{"formula": "Si (p-type, P2O5 vapour source, for P, 1223 to 1508 K)", "source": "experimental", "activation energy of diffusion [kcal/mol]": 85}
{"formula": "Cu (for Co, 974 to 1350 K)", "source": "experimental", "activation energy of diffusion [kcal/mol]": 54}
{"formula": "Ni0.84Mo0.16 (polycrystal, for Mo, 1223 to 1623 K)", "source": "experimental", "activation energy of diffusion [kcal/mol]": 55}
{"formula": "Ag0.956In0.044 (for Ag, 773 to 1173 K)", "source": "experimental", "activation energy of diffusion [kcal/mol]": 43}